Values from experiment

When W ((100) face, 100 g load, grown on a Pintsch wire) is measured, the Vickers hardness is 360 kgf/mm².